Laboratory data

Researchers measured SrO (Fm-3m, rock salt, 298 K) and found that its elastic constant C11 is 175 GPa. Researchers measured CaMoO4 (293 K) and found that its elastic constant C11 is 144 GPa. Researchers measured RbCl (300 K) and found that its elastic constant C11 is 36 GPa. When Ti (hexagonal, 1073 K) is measured, the elastic constant C11 is 123 GPa. Researchers measured GaP (F-43m, zincblende) and found that its elastic constant C11 is 152 GPa. When Nd (hexagonal, 298 K) is measured, the elastic constant C11 is 55 GPa. When La1.86Sr0.14CuO4 (297 K) is measured, the elastic constant C11 is 248 GPa. Researchers measured NH4H2PO4 (tetragonal, 298 K) and found that its elastic constant C11 is 67 GPa. Researchers measured Fe2SiO4 (700 K) and found that its elastic constant C11 is 251 GPa. Researchers measured U (α-U) and found that its elastic constant C11 is 215 GPa. Researchers measured Mg (P63/mmc, hcp, 298 K) and found that its elastic constant C11 is 60 GPa. Researchers measured SiO2 (quartz) and found that its elastic constant C11 is 87 GPa. Researchers measured Si (298 K) and found that its elastic constant C11 is 161 GPa. When TlBr (Pm-3m, CsCl type) is measured, the elastic constant C11 is 37 GPa. Researchers measured SiO2 (amorphous) and found that its elastic constant C11 is 80 GPa. Researchers measured Ir (Fm-3m, fcc, 298 K) and found that its elastic constant C11 is 600 GPa. When LiF (4 K) is measured, the elastic constant C11 is 124 GPa. Researchers measured In and found that its elastic constant C11 is 45 GPa. When CdS (hexagonal) is measured, the elastic constant C11 is 91 GPa. Researchers measured SrF2 and found that its elastic constant C11 is 124 GPa. Researchers measured KF (Fm-3m, rock salt) and found that its elastic constant C11 is 66 GPa. When U (α, 298 K) is measured, the elastic constant C11 is 215 GPa.